| compound | Curie temperature [K], lab-measured |
|---|---|
| La0.7Sr0.3MnO3 (perovskite, approximate, maximum over composition, stated for x = 0.3-0.4) | 360 |
| Co0.7Zn0.3Fe2O4 (Fd-3m, spinel) | 613 |
| LaCoAsO | 66 |
| PrCo2B2 (I4/mmm, polycrystal, body-centred tetragonal) | 16 |
| Co2FeSi (Heusler) | 1100 |
| Fe16N2 (α'') | 810 |
| (Fe70Ni30)97Mo3 | 320 |
| Cu2MnAl (bcc) | 610 |
| YNd2Fe5O12 | 557 |
| Tb (transition from antiferromagnetic phase) | 221 |
| Mn47Ti1Ni42Sn10 (Fm-3m, polycrystal, L2_1 austenite, austenitic phase, in 1 kOe field) | 270 |
| MnCr2S2Se2 (Fd-3m, spinel) | 56 |